Experiment gives Ba4Ti13O30 a melting point of 1360 °C. Experiments find that B4C (ceramic) has a melting point of 2500 °C. Experiments find that Au (liquidus, 99.995% purity) has a melting point of 1064.7 °C. Experiment gives ZrCl4 (sublimes at 1 atm, melts under pressure) a melting point of 437 °C. Experiment gives Na2ZrSiO5 (orthorhombic, incongruent) a melting point of 1477 °C. Experiments find that V (Im-3m, bcc, approximate) has a melting point of 1900 °C. Experiment gives K2ClNO3 (incongruent) a melting point of 360 °C. Experiments find that Na2CO3 has a melting point of 853 °C. Experiments find that Pb3O4 has a melting point of 830 °C. Experiments find that ErCl3 has a melting point of 774 °C. Experiment gives VN (cubic (A1)) a melting point of 2050 °C. Experiment gives Pr(BrO3)3(H2O)9 a melting point of 56.5 °C. Experiment gives KSb (congruent) a melting point of 605 °C. Experiments find that Mg2Sn has a melting point of 771 °C. Experiment gives MnO a melting point of 1875 °C. Experiments find that Cs (approximate) has a melting point of 29 °C.